formula	linear thermal expansion coefficient (experimental) [10⁻⁶/K]
CsNaCaTh(Si8O20) (tetragonal, along a, 573 K)	1.4
Ni0.900Co0.100 (303 to 373 K)	13.06
Fe (Im-3m, α (bcc), 273 to 373 K)	12
SiO2 (amorphous, silica glass fibre, 99.9% pure)	0.54
PrB6 (mean from 293 K to between 773 and 1073 K, 293 K)	7.5
MgTiO3 (along c)	12.4
Rh (293 K)	8.46
B2O3 (amorphous, 298 K)	15.5
Mg (hcp, 273 to 373 K)	25.8
U (Im-3m, γ, bcc, 1045 to 1373 K)	21.7
GaAs (F-43m, zincblende, average)	6.72
ZnSe (F-43m, zinc blende, 473 K)	8.3
RbBr (Fm-3m, rock-salt, 140 K)	32.33
TiO2 (P42/mnm, rutile, along c, 673 to 1073 K)	10.8
Co (linear term at 0 C of quadratic fit to measured length, 273 K)	12.08
Ge (Fd-3m, diamond, 150 K)	4
Sn (273 to 373 K)	23
CaMg0.5AlSi1.5O6 (clinopyroxene, along a, 298 to 973 K)	8
Ir (273 to 373 K)	7
BeAl2O4 (chrysoberyl, Cr-doped (alexandrite), along c, 298 K)	6.7
ZnSe (CVD, Raytheon Raytran, 473 K)	8.3
Ga2O3 (β, mean, below room temperature, along [010])	4.2
Pb (273 to 373 K)	27.99
Y0.8Ca0.2Cr0.85Co0.1Ni0.04Cu0.01O3 (ceramic, in air, oxygen content nominal, 1173 K)	11.1
Mg (>99% purity)	27
CaSiO3 (ceramic, wollastonite)	7
Cu (hard-drawn conductor wire)	17
Zn (473 K)	33.7
MgO (rock salt, 273 to 1273 K)	13.5
Si3N4 (ceramic, sintered)	3.06
CuO (monoclinic)	7.4
BaSO4 (barite, along c, 298 K)	14.9